Reported measurements

| formula | heat of fusion [kJ/mol], experimental |
|---|---|
| Re (P63/mmc, hcp) | 33.1 |
| XeF2 (solid) | 16.8 |